Reported measurements

composition & method & hole mass [m_e] \\
\hline
GaN (P63mc, wurtzite) & experiment & 1.5 \\
InSb (light holes) & experiment & 0.0149 \\
GaP (parallel to [111], light holes) & experiment & 0.17 \\
GaAs (F-43m, zincblende, averaged, heavy holes) & experiment & 0.53 \\